| Material | Bandgap (eV) |
|---|---|
| lutetium orthophosphate (LuPO4) | 8.27 |
| BiCuSO | 1.07 |